{"formula": "Cu0.533Zn0.467 (polycrystal, β, ordered, lower end of ordered range, curved Arrhenius plot, for Zn, 573 K)", "source": "measured", "diffusion prefactor D0 [cm²/s]": 1}
{"formula": "Au (for Au)", "source": "measured", "diffusion prefactor D0 [cm²/s]": 0.107}
{"formula": "Si (intrinsic, from gallium-rich epitaxial layer, for Ga)", "source": "measured", "diffusion prefactor D0 [cm²/s]": 0.374}
{"formula": "Si (intrinsic, for Si, 1323 to 1663 K)", "source": "measured", "diffusion prefactor D0 [cm²/s]": 1460}
{"formula": "Ti (Im-3m, β, for V, 1673 to 1923 K)", "source": "measured", "diffusion prefactor D0 [cm²/s]": 0.06}
{"formula": "Ni (Fm-3m, fcc, for Ni, 1143 to 1521 K)", "source": "measured", "diffusion prefactor D0 [cm²/s]": 1.27}
{"formula": "Cu (for T, 723 to 1073 K)", "source": "measured", "diffusion prefactor D0 [cm²/s]": 0.0061}
{"formula": "Fe (bcc, for C)", "source": "measured", "diffusion prefactor D0 [cm²/s]": 0.011}
{"formula": "Cu (polycrystal, for Mn, 971 to 1253 K)", "source": "measured", "diffusion prefactor D0 [cm²/s]": 1.02}
{"formula": "Cd (for Cd, 403 to 553 K)", "source": "measured", "diffusion prefactor D0 [cm²/s]": 0.1}
{"formula": "Al0.527Ni0.473 (polycrystal, for Co, 1323 to 1623 K)", "source": "measured", "diffusion prefactor D0 [cm²/s]": 0.047}
{"formula": "MgO (tracer, doped with 330 ppm Cr, pO2 1 torr, for O, 1273 to 1423 K)", "source": "measured", "diffusion prefactor D0 [cm²/s]": 4.8e-12}